Experimental results

As measured, Rb3BP2 (monoclinic) is found to have a unit cell of a = 9.533 Å, b = 9.229 Å, c = 9.418 Å.